Reported measurements

[measured] V8O15 (P-1, Magnéli phase, triclinic, V1-V3 sites, in chain, metallic phase, for V-V, 298 K): bond length = 2.95 Å
[measured] Ir (Fm-3m, fcc, for Ir-Ir): bond length = 2.72 Å